| compound | thermal conductivity [W/(m K)], lab-measured |
|---|---|
| Al (473 K) | 240 |
| Pu (293 K) | 7.96 |
| NbC (cubic) | 14.2 |
| Nb (bcc) | 53.7 |
| TiO2 (P42/mnm, rutile, along c, 311 K) | 9.69 |
| H2 (solid, normal hydrogen, 13.947 K) | 0.9 |
| Al (672 K) | 227 |
| Ce (291 K) | 11.2 |
| Mn3O4 (ceramic, bulk density 4.21 g/cm3, 422 K) | 5.9 |
| Ag (solid at melting point, 1233.7 K) | 362 |
| Y3Al5O12 (Ia-3d, garnet) | 13.4 |
| LaF3 (along c) | 5.1 |